Reported measurements

composition & method & defect level below the conduction band [eV] \\
\hline
Si (donor, singly ionized S, for S) & experiment & 0.6116 \\
SiC (film, 4H, Z1/2 center, associated with carbon vacancy, for C vacancy) & experiment & 0.67 \\
GaP (one-electron center, thermal energy, for O, 0 K) & experiment & 0.896 \\
Si (interstitial Ti, trap E40, apparent activation energy, for Ti) & experiment & 0.08 \\
GaN (deep trap associated with Si, not the shallow donor, for Si) & experiment & 0.4 \\
ZnO (acceptor, for Zn vacancy) & experiment & 2.5 \\
GaAs (donor on As site, for S) & experiment & 0.00587 \\
Ge (double acceptor, A2- state, for Ni) & experiment & 0.3 \\
SiC (4H, acceptor, Z-/Z0 transition, for Z1/Z2 defect (carbon vacancy related)) & experiment & 0.65 \\
GaAs (donor, low concentration, for Sn) & experiment & 0.006 \\
Si (4.6e+18 carriers per cm³, donor, lowered by heavy doping, for As) & experiment & 0.014 \\
GaN (for N interstitial) & experiment & 0.76 \\
Si (donor, neutral pair, for Se pair) & experiment & 0.21 \\
In0.53Ga0.47As (film, single acceptor, electron trap, Rh on cation site, for Rh) & experiment & 0.38 \\
Si (acceptor, negatively charged divacancy, for divacancy) & experiment & 0.42 \\
Si (A center, electron-irradiated n-type, for vacancy-oxygen pair) & experiment & 0.17 \\